Table 8. Band-gap energy of some solids
Material	E_g (eV)
CuTeBr	1.4
lead monotelluride	0.31